{"formula": "Ag0.9378Pd0.0622 (298 K)", "source": "experimental", "density [g/cm³]": 10.606}
{"formula": "GaTeI", "source": "experimental", "density [g/cm³]": 4.75}
{"formula": "Au (293 K)", "source": "experimental", "density [g/cm³]": 19.24}
{"formula": "Se (granular)", "source": "experimental", "density [g/cm³]": 4.8}
{"formula": "PuSi (Pnma, orthorhombic, B27 (FeB type), calculated from lattice constants)", "source": "experimental", "density [g/cm³]": 10.15}
{"formula": "HgS (metacinnabar (α', cubic))", "source": "experimental", "density [g/cm³]": 7.7}
{"formula": "S (β)", "source": "experimental", "density [g/cm³]": 1.943}
{"formula": "MgSiO3 (293 K)", "source": "experimental", "density [g/cm³]": 3.21}
{"formula": "PS(NH2)3 (amorphous, 286 K)", "source": "experimental", "density [g/cm³]": 1.7}
{"formula": "P4O6 (monoclinic)", "source": "experimental", "density [g/cm³]": 2.13}
{"formula": "CaO (relative to water at 25 C, possible slight surface hydration)", "source": "experimental", "density [g/cm³]": 3.307}
{"formula": "H2O (P41212, ice III/IX, 98 K)", "source": "experimental", "density [g/cm³]": 1.14}
{"formula": "ThC2", "source": "experimental", "density [g/cm³]": 8.96}
{"formula": "Pu2O3 (hexagonal)", "source": "experimental", "density [g/cm³]": 11.47}
{"formula": "Se (one allotrope, not named, 293 K)", "source": "experimental", "density [g/cm³]": 4.79}
{"formula": "Ho", "source": "experimental", "density [g/cm³]": 8.801}
{"formula": "Mg3Si4O10(OH)2 (powder, talc, pigment, printed as specific gravity)", "source": "experimental", "density [g/cm³]": 2.7}
{"formula": "FeS2 (pyrite, mean value for mineral)", "source": "experimental", "density [g/cm³]": 4.93}
{"formula": "Na3.10Eu2.90GaAs4 (hexagonal, X-ray density, 200 K)", "source": "experimental", "density [g/cm³]": 4.98}
{"formula": "Gd2B5 (monoclinic)", "source": "experimental", "density [g/cm³]": 6.74}
{"formula": "Se (gray Se, 293 K)", "source": "experimental", "density [g/cm³]": 4.79}
{"formula": "NaY3SiS7 (hexagonal, calculated from cell)", "source": "experimental", "density [g/cm³]": 3.821}
{"formula": "Al2SiO5 (Pnma, sillimanite, relative density of gem material)", "source": "experimental", "density [g/cm³]": 3.24}
{"formula": "Al(OH)3 (printed as relative density)", "source": "experimental", "density [g/cm³]": 2.42}
{"formula": "Ti4SiC3 (P63/mmc, theoretical density from lattice parameters)", "source": "experimental", "density [g/cm³]": 4.59}
{"formula": "SbOCl (P21/c, directly measured density)", "source": "experimental", "density [g/cm³]": 4.31}
{"formula": "SiS2 (orthorhombic, 298 K)", "source": "experimental", "density [g/cm³]": 2.02}
{"formula": "YAlO3 (Ce-activated, 298 K)", "source": "experimental", "density [g/cm³]": 5.37}
{"formula": "ZnCl2 (298 K)", "source": "experimental", "density [g/cm³]": 2.907}
{"formula": "ZrSi2", "source": "experimental", "density [g/cm³]": 4.86}
{"formula": "ZnO (zincite)", "source": "experimental", "density [g/cm³]": 5.68}
{"formula": "FeS (P63/mmc, hexagonal, 300 K)", "source": "experimental", "density [g/cm³]": 4.7}